[measured] RbPO3 (mean of 7 neighbours, for Rb-O): bond length = 3 Å